Experimental results

## Nd0.5Sr0.5MnO3 (charge-ordered, below 155 K; ferromagnetic between 155 and 250 K)
Measured results
magnetic order: antiferromagnetic

## CoPt (superlattice (ordered))
Measured results
magnetic order: ferromagnetic

## FeAsO4(H2O)2 (scorodite)
Measured results
magnetic order: antiferromagnetic

## FeCl2 (R-3m, CdCl2 type, ferromagnetic layers coupled antiferromagnetically, low field)
Measured results
magnetic order: antiferromagnetic

## LaCoO3 (film, perovskite, pseudocubic, epitaxial film, tensile-strained on SrTiO3/Si(100))
Measured results
magnetic order: ferromagnetic

## EuO (doped with excess Eu)
Measured results
magnetic order: ferromagnetic

## EuErCuSe3 (Cmcm, KZrCuS3 type)
Measured results
magnetic order: ferrimagnetic

## TlNiF3 (6H)
Measured results
magnetic order: ferrimagnetic

## ErFeO3 (orthorhombic perovskite, G-type order of Fe moments)
Measured results
magnetic order: antiferromagnetic

## MnAs0.5Sb0.5
Measured results
magnetic order: ferromagnetic

## SrMnO3 (perovskite)
Measured results
magnetic order: antiferromagnetic

## Sr2FeMoO6 (double perovskite, rock-salt ordered B cations)
Measured results
magnetic order: ferrimagnetic

## Gd2.8Ce0.2Fe5O12 (Ia-3d, garnet)
Measured results
magnetic order: ferrimagnetic

## EuFe1.8Ni0.2As2 (Eu sublattice, Fe nonmagnetic, 4.2 K)
Measured results
magnetic order: ferromagnetic

## PbCuSO4(OH)2 (P21/m, linarite, incommensurate helical)
Measured results
magnetic order: antiferromagnetic

## Co2MnGa (Fm-3m, L21)
Measured results
magnetic order: ferromagnetic

## UNi2Al3 (coexists with superconductivity)
Measured results
magnetic order: antiferromagnetic

## Mn3O4 (I41/amd, α, hausmannite)
Measured results
magnetic order: ferrimagnetic

## RuSr2GdCu2O8 (Ru-1212, Ru moments, with weak ferromagnetic component)
Measured results
magnetic order: antiferromagnetic

## Mn4Nb2O9 (P-3c1)
Measured results
magnetic order: antiferromagnetic

## Er (conical ferromagnetic spiral)
Measured results
magnetic order: ferromagnetic

## Ba2Zn2Fe12O22 (Y-type hexagonal ferrite)
Measured results
magnetic order: ferrimagnetic

## YbCu3Fe4O12 (perovskite)
Measured results
magnetic order: ferrimagnetic

## CoO (MgO type)
Measured results
magnetic order: antiferromagnetic